{"formula": "UGa2 (P6/mmm, powder, AlB2 type, synthesized by diffusion sintering, 298 K)", "source": "experimental", "unit cell": "a = 4.21 Å, c = 4.02 Å"}
{"formula": "TlCl (Pm-3m)", "source": "experimental", "unit cell": "a = 3.85 Å"}
{"formula": "Zn0.8Mg0.2Mn2O4 (tetragonal spinel)", "source": "experimental", "unit cell": "a = 8.09 Å, c = 9.25 Å"}
{"formula": "Al2O3 (trigonal)", "source": "experimental", "unit cell": "a = 4.8 Å, c = 13 Å"}
{"formula": "Ba3MgTa2O9 (ceramic, hexagonal perovskite, B-site ordered)", "source": "experimental", "unit cell": "a = 5.77 Å, c = 7.09 Å"}
{"formula": "PbCe3Nb6Cl15O6 (powder, cubic)", "source": "experimental", "unit cell": "a = 14.17 Å"}
{"formula": "ReBe2 (P63/mmc, C14)", "source": "experimental", "unit cell": "a = 4.36 Å, c = 7.1 Å"}
{"formula": "MoB (β, CrB type)", "source": "experimental", "unit cell": "a = 3.15 Å, b = 8.47 Å, c = 3.08 Å"}
{"formula": "Bi4Te3 (R-3m, pilsenite)", "source": "experimental", "unit cell": "a = 4.45 Å, c = 41.89 Å"}
{"formula": "PtBi (P63/mmc, NiAs type)", "source": "experimental", "unit cell": "a = 4.31 Å, c = 5.49 Å"}
{"formula": "Mo17Cr21Fe62 (I-43m, χ (A12))", "source": "experimental", "unit cell": "a = 8.92 Å"}
{"formula": "Na3PrF7 (I4/mmm, tetragonal)", "source": "experimental", "unit cell": "a = 5.44 Å, c = 10.81 Å"}
{"formula": "Na0.76K0.04Ba0.2Nb0.72Sb0.08Ti0.2O3 (ceramic, cubic, 298 K)", "source": "experimental", "unit cell": "a = 3.94 Å"}
{"formula": "NiSi (orthorhombic)", "source": "experimental", "unit cell": "a = 5.62 Å, b = 5.18 Å, c = 3.34 Å"}
{"formula": "F (Pm-3n, β, γO type, below -219.67 C)", "source": "experimental", "unit cell": "a = 6.67 Å"}
{"formula": "Ti(H2PO4)(PO4)(H2O)2 (monoclinic)", "source": "experimental", "unit cell": "a = 5.18 Å, b = 6.35 Å, c = 11.88 Å"}